Measured properties

Experiment gives Gd2Zr2O7 (Fd-3m, ceramic, pyrochlore, 92.3% dense, approximate, 973 K) a thermal conductivity of 1.2 W/(m K). Experiments find that Ce (total, at twice the Debye temperature) has a thermal conductivity of 12 W/(m K). Experiment gives KCl (373 K) a thermal conductivity of 4.9 W/(m K). Experiment gives Bi2S3 (Pnma, polycrystal, orthorhombic, undoped, spark plasma sintered, fine-grained, 298 K) a thermal conductivity of 0.61 W/(m K).